Reported measurements

Experiment gives Zn2SiO4 (at 589 nm, willemite) a refractive index of 1.7.
Experiment gives HgS (at 630 nm, point group 32, along c) a refractive index of 3.232.
Experiments find that Ca5(PO4)3F (at 589 nm, apatite, along c) has a refractive index of 1.634.
Experiments find that K3HfF7 (cubic) has a refractive index of 1.403.
Experiments find that Yb0.08Y0.92Al3(BO3)4 (at 404.67 nm, 8 at.% Yb on Y site, in the basal plane) has a refractive index of 1.8016.
Experiments find that Ta2O5 (film, ion-beam sputtered) has a refractive index of 2.17.
Experiments find that Mn3B7O13Cl (at 589 nm, greatest principal value) has a refractive index of 1.744.
Experiment gives ZnO (film, at 550 nm, crystalline film) a refractive index of 2.1.
Experiment gives KAuCl3Br (at 589 nm, greatest principal value) a refractive index of 1.998.
Experiment gives CdF2 (at 580 nm) a refractive index of 1.56.
Experiments find that KTaO3 (paraelectric cubic phase) has a refractive index of 2.24.
Experiment gives LiOH (at 589 nm, tetragonal, along c) a refractive index of 1.452.
Experiments find that Na4Fe(CN)6(H2O)10 (at 589 nm, greatest principal value) has a refractive index of 1.544.
Experiments find that Fe2O3 (R-3c, at 589 nm, hematite, in the basal plane) has a refractive index of 3.15.
Experiments find that SiO2 (amorphous, at 656.3 nm, fused silica, relative to air, 291 K) has a refractive index of 1.4564.
Experiments find that Na7K3Mg2(SO4)6(NO3)2(H2O)6 (at 589 nm, humberstonite, along c) has a refractive index of 1.436.
Experiments find that Ca4Al2SiO9(H2O)12 (at 589 nm, hexagonal, in the basal plane) has a refractive index of 1.536.
Experiment gives (NH4)2MnF5 (at 656 nm, greatest principal value) a refractive index of 1.491.
Experiments find that As38.7Se61.3 (amorphous, infrared-transmitting glass) has a refractive index of 2.79.
Experiments find that Se (amorphous, film, at 2363 nm) has a refractive index of 2.435.
Experiments find that InP (at 310 nm, 524 K) has a refractive index of 3.1678.
Experiment gives Al (at 850 nm) a refractive index of 2.08.
Experiment gives Ca4MgB12As2O28(H2O)18 (P21/c, at 589 nm, teruggite, greatest principal value) a refractive index of 1.551.
Experiment gives Al2SiO4F1.9(OH)0.1 (at 589 nm, topaz, F content inferred from gamma index, greatest principal value, 298 K) a refractive index of 1.6226.